Measured properties

In the laboratory, Si (donor, for Fe) shows a defect level above the valence band of 0.39 eV.
According to lab measurements, Si (double donor, Mn on Si site, p-type, approximate, for Mn) has a defect level above the valence band of 0.29 eV.
In the laboratory, Ge (deep level of multiply occupiable impurity, for Cu) shows a defect level above the valence band of 0.32 eV.
According to lab measurements, GaAs (film, acceptor, for Fe) has a defect level above the valence band of 0.5 eV.
In the laboratory, Si (level H249, fast-diffusing, for Hf) shows a defect level above the valence band of 0.5 eV.
In the laboratory, GaAs (acceptor, substitutional, for Mn) shows a defect level above the valence band of 0.11 eV.
According to lab measurements, Ge (reported as donor, for Mn) has a defect level above the valence band of 0.14 eV.
According to lab measurements, CdTe (acceptor, Cd site, for Ag) has a defect level above the valence band of 0.107 eV.
According to lab measurements, Si (for Al-vacancy pair) has a defect level above the valence band of 0.48 eV.
In the laboratory, Si ((+/0) transition, after 20 MeV Br ion irradiation, for interstitial carbon-interstitial oxygen pair) shows a defect level above the valence band of 0.362 eV.
In the laboratory, GaAs (acceptor, Ga site, for Cd) shows a defect level above the valence band of 0.035 eV.
In the laboratory, Si (film, acceptor, approximate, sputtered epitaxial layer, for B) shows a defect level above the valence band of 0.05 eV.